Reported measurements

In the laboratory, BaCo2Fe16O27 (hexagonal, uniaxial KU1, 298 K) shows a magnetic anisotropy constant of -0.186 MJ/m³.